Values from experiment

| composition | hole mobility [cm²/(V s)], measured |
|---|---|
| PbTe (p-type, 300 K) | 840 |
| GaN (5e+13 carriers per cm³, β, p-type, Hall, 300 K) | 350 |
| Si (impurity-free, nondegenerate, Hall, 300 K) | 500 |
| Hg0.66Cd0.34Te (film, 3.6e+15 carriers per cm³, p-type epitaxial layer on CdTe, mercury vacancies, 77 K) | 800 |
| CdTe (F-43m, sphalerite, 298 K) | 50 |
| In0.54Ga0.46As0.92P0.08 (film, 1.8e+19 carriers per cm³, p-type, Mg-doped LPE epilayer, 300 K) | 100 |
| Ge0.99Mn0.01Te (1.2e+21 carriers per cm³, 300 K) | 30 |
| Sn (Fd-3m, grey, diamond) | 2990 |